AgTe (orthorhombic) by measurement -> band gap 0.73 eV
TaON by measurement -> band gap 2.5 eV
AlSb (300 K) by measurement -> band gap 1.63 eV
As2S3 by measurement -> band gap 2.7 eV
SnS2 (photoconductivity spectral response, 300 K) by measurement -> band gap 2.34 eV
RuS2 by measurement -> band gap 1.3 eV
ZnS (Ag-doped phosphor) by measurement -> band gap 3.8 eV
CuGaSe2 (I-42d, chalcopyrite, 20 K) by measurement -> band gap 1.73 eV
Si (listed for detector operating at 300 K) by measurement -> band gap 1.09 eV
TiO2 (P42/mnm, rutile, direct) by measurement -> band gap 3.0 eV
GaAs (film, epilayer on Si under biaxial tensile strain, heavy-hole band gap, photoluminescence excitation, 4.5 K) by measurement -> band gap 1.49 eV
CuI (γ, cubic, direct, at low temperature) by measurement -> band gap 3.12 eV
ZnO by measurement -> band gap 3.32 eV
In0.91Al0.09N (P63mc, film, wurtzite, corrected to zero carrier density (Burstein-Moss shift and renormalization), spectroscopic ellipsometry, 295 K) by measurement -> band gap 0.88 eV
InAs (77 K) by measurement -> band gap 0.4 eV
Cd3P2 by measurement -> band gap 0.6 eV